CdTeO3 ($E_g$ = 3.9 eV) is a wide-gap material. Cu2CdGeS4's energy gap is around 2.05 eV.